formula, source, cohesive energy [kcal/mol]
Fe (heat of vaporization to atoms), experimental, 96.7
P, experimental, 79.16
"Zn (heat of atomization at 300 K, 300 K)", experimental, 31
"Pb (sublimation enthalpy at 298 K, 298 K)", experimental, 46.75